InP (F-43m, zincblende, derived from measured elastic constants, along [111], 300 K) by measurement -> Young's modulus 112.7 GPa
W0.962Mo0.038 (W-2 wt% Mo) by measurement -> Young's modulus 400 GPa
Cd (P63/mmc, hcp, 293 K) by measurement -> Young's modulus 55.37 GPa
BeO (alpha, 293 K) by measurement -> Young's modulus 365 GPa
Ni0.49Fe0.51 by measurement -> Young's modulus 200 GPa
Cu (fcc, average) by measurement -> Young's modulus 110 GPa
Mo (Im-3m, polycrystal, bcc) by measurement -> Young's modulus 323.7 GPa
C (cubic, 298 K) by measurement -> Young's modulus 1139.4 GPa
TaBe12 (1783 K) by measurement -> Young's modulus 65.5 GPa
SiC (ceramic, pressureless sintered, B-doped, density 3.10 g/cm3) by measurement -> Young's modulus 420 GPa
Y2O3 (ceramic, extrapolated to zero porosity, 298 K) by measurement -> Young's modulus 180 GPa
SiC (ceramic, density 3.1 g/cm3) by measurement -> Young's modulus 476 GPa
TlBr0.42I0.58 (Pm-3m, CsCl type) by measurement -> Young's modulus 15.85 GPa
Al2O3 ((1010) face, sapphire) by measurement -> Young's modulus 400 GPa
Mg (modulus in tension) by measurement -> Young's modulus 44 GPa
Na (bcc, 90 K) by measurement -> Young's modulus 8.94 GPa